[experimental] Na (polycrystal, effective single-mechanism value, for Na): activation energy of diffusion = 0.43 eV
[experimental] Si (for As): activation energy of diffusion = 3.58 eV
[experimental] Ni (from jump frequency in dilute Ni alloys, for H, 120 to 155 K): activation energy of diffusion = 0.35 eV
[experimental] ZnO (in 1 atm Zn vapour, for Zn, 1173 to 1299 K): activation energy of diffusion = 3.17 eV
[experimental] CaF2 (Fm-3m, fluorite type, for F): activation energy of diffusion = 2.13 eV
[experimental] Si (for B): activation energy of diffusion = 3.36 eV
[experimental] Mg (P63/mmc, hcp, for Mg, in the basal plane, 773 to 903 K): activation energy of diffusion = 1.43 eV
[experimental] NbH0.709 (β, for H, 163 to 193 K): activation energy of diffusion = 0.18 eV